## GaAs ((110) face, n-type, atomically clean surface, with In, 300 K)
Experimental results
Schottky barrier for electrons: 0.91 eV

## Si (n-type Si, with NbSi2)
Experimental results
Schottky barrier for electrons: 0.62 eV

## ZnSe (n-type, highest reported value, with Cu, 300 K)
Experimental results
Schottky barrier for electrons: 1.1 eV

## GaAs ((100) face, n-type, thick LaB6 film before annealing, approximate, with LaB6)
Experimental results
Schottky barrier for electrons: 0.7 eV

## Al0.09Ga0.91N (film, Ni/Au contact, annealed at 300 C, apparent barrier, ideality factor 2.54, with Ni)
Experimental results
Schottky barrier for electrons: 0.802 eV

## SiC (film, 4H, n-type epilayer grown at C/Si = 1.1, ideality factor 1.010, with Ni, 298 K)
Experimental results
Schottky barrier for electrons: 1.629 eV

## SiC (P63mc, 4H, Si-face, hydrogen-terminated before metallization, with Au)
Experimental results
Schottky barrier for electrons: 1.85 eV

## C (film, (111) face, diamond, approximate; P-doped homoepitaxial, oxygen-terminated surface, Fermi level pinned, with Ni)
Experimental results
Schottky barrier for electrons: 4.3 eV

## GaAs ((100) face, n-type, clean surface, with Fe)
Experimental results
Schottky barrier for electrons: 0.75 eV

## InP ((100) face, n-type, chemically etched surface, Au/Ti contact, with Ti, 300 K)
Experimental results
Schottky barrier for electrons: 0.51 eV

## CdS (chemically prepared surface, with Au, 298 K)
Experimental results
Schottky barrier for electrons: 0.68 eV

## CdSe (n-type, with Pt, 300 K)
Experimental results
Schottky barrier for electrons: 0.37 eV

## GaAs (n-type, with Pt, 300 K)
Experimental results
Schottky barrier for electrons: 0.86 eV

## SiC (P63mc, (0001) face, 4H, n-type, as-deposited contact, with Pt)
Experimental results
Schottky barrier for electrons: 1.817 eV

## Ga2O3 (film, with Au)
Experimental results
Schottky barrier for electrons: 1.38 eV

## GaAs ((110) face, n-type, clean surface, with Al)
Experimental results
Schottky barrier for electrons: 0.85 eV